Experimental results

Task: give the experimental result for MgAl2O4 (ceramic, spinel, 0.1 kgf load, dense).
Answer: Vickers hardness 1500 kgf/mm²

Task: give the experimental result for Pt (99.9% Pt, 523 K).
Answer: Vickers hardness 53 kgf/mm²

Task: give the experimental result for TiN (film, 100 gf load, indent measured optically, 9.5 um reactively sputtered coating).
Answer: Vickers hardness 3238 kgf/mm²

Q: What Vickers hardness has been measured for W (polycrystal, sintered rod, swaged and annealed at 1590 C, 99.95% pure)?
A: 360 kgf/mm².

Task: give the experimental result for VC (Fm-3m, NaCl type).
Answer: Vickers hardness 2800 kgf/mm²

Task: give the experimental result for Mo0.8424Os0.1576 (77 K).
Answer: Vickers hardness 716 kgf/mm²

Task: give the experimental result for ZrBe13 (ceramic, 298 K).
Answer: Vickers hardness 1080 kgf/mm²

Task: give the experimental result for TaC (cubic, 298 K).
Answer: Vickers hardness 1800 kgf/mm²

Q: What Vickers hardness has been measured for NbC?
A: 2800 kgf/mm².

Q: What Vickers hardness has been measured for KB5O8(H2O)4 (10 g load, along c)?
A: 75.7 kgf/mm².

Task: give the experimental result for W (polycrystal, powder metallurgy, read from smoothed curve).
Answer: Vickers hardness 375 kgf/mm²

Q: What Vickers hardness has been measured for Lu (polycrystal, approximate, evaluated value, 298 K)?
A: 85 kgf/mm².

Q: What Vickers hardness has been measured for Ba8Ni3.8Si42.2 (Pm-3n, clathrate-I)?
A: 766 kgf/mm².

Q: What Vickers hardness has been measured for TiC (film, approximate, microhardness of coating on cemented carbide, 298 K)?
A: 3000 kgf/mm².

Task: give the experimental result for B4C (rhombohedral).
Answer: Vickers hardness 5000 kgf/mm²

Task: give the experimental result for Nb0.7Zr0.3 (polycrystal, arc-melted, as cast, 4.2 K).
Answer: Vickers hardness 430 kgf/mm²

Task: give the experimental result for Al2O3 (ceramic, approximate).
Answer: Vickers hardness 2250 kgf/mm²

Q: What Vickers hardness has been measured for TaC (in equilibrium with carbon)?
A: 1400 kgf/mm².

Q: What Vickers hardness has been measured for Y3Al5O12 (Ia-3d, (111) face, garnet, Nd-doped)?
A: 1740 kgf/mm².

Task: give the experimental result for Al2O3 (R-3c, corundum, HV1, typical mean value).
Answer: Vickers hardness 2800 kgf/mm²

Task: give the experimental result for Mo0.9888Ir0.0112 (77 K).
Answer: Vickers hardness 405 kgf/mm²

Q: What Vickers hardness has been measured for Al (high purity, annealed)?
A: 24 kgf/mm².

Task: give the experimental result for PbS.
Answer: Vickers hardness 93 kgf/mm²

Task: give the experimental result for TiN.
Answer: Vickers hardness 2100 kgf/mm²

Task: give the experimental result for VC.
Answer: Vickers hardness 2900 kgf/mm²

Q: What Vickers hardness has been measured for Ta0.99W0.01 (polycrystal, HV1, strip annealed 1150 °C 35 min)?
A: 89 kgf/mm².

Q: What Vickers hardness has been measured for Zn?
A: 48 kgf/mm².

Q: What Vickers hardness has been measured for Mo0.973Hf0.027 (411 K)?
A: 221 kgf/mm².

Task: give the experimental result for Co73Si15B12 (amorphous, metallic glass).
Answer: Vickers hardness 910 kgf/mm²

Q: What Vickers hardness has been measured for Ag (Fm-3m, fcc, annealed)?
A: 24 kgf/mm².

Task: give the experimental result for Cr7C3 (film, CVD coating on 42CrMo4 steel, HV0.03).
Answer: Vickers hardness 1910 kgf/mm²

Q: What Vickers hardness has been measured for SiC?
A: 2800 kgf/mm².